{"formula": "MoS2 (film, 2 layers, CVD, in the basal plane, 300 K)", "source": "measured", "thermal conductivity [W/(m K)]": 16}
{"formula": "BAs (F-43m, zincblende)", "source": "measured", "thermal conductivity [W/(m K)]": 1000}
{"formula": "SiC (F-43m, polycrystal, β, CVD (pyrolytic), 298 K)", "source": "measured", "thermal conductivity [W/(m K)]": 67}
{"formula": "TiO2 (tetragonal, 873 K)", "source": "measured", "thermal conductivity [W/(m K)]": 3.4}
{"formula": "MgAl2O4 (spinel, single crystal or low-porosity sintered, 373 K)", "source": "measured", "thermal conductivity [W/(m K)]": 15}
{"formula": "SiO2 (amorphous, fused silica, 573 K)", "source": "measured", "thermal conductivity [W/(m K)]": 1.7}
{"formula": "In (superconducting state, typical, depends on purity, 1 K)", "source": "measured", "thermal conductivity [W/(m K)]": 23}
{"formula": "ZrC (983 K)", "source": "measured", "thermal conductivity [W/(m K)]": 35}